Experimental results

Researchers measured PbBaSrYCu3O7 (polycrystal, Pb2212, tetragonal, quenched into liquid N2) and found that its unit cell is a = 3.847 Å, c = 27.48 Å. When Rb2MnF6 is measured, the unit cell is a = 5.86 Å, c = 9.5 Å. When Ni(OH)2 (P-3m1, brucite type) is measured, the unit cell is c = 4.6 Å. Researchers measured TiHf0.52 (P63/mmc, α (hcp)) and found that its unit cell is a = 3.042 Å, c = 4.81 Å.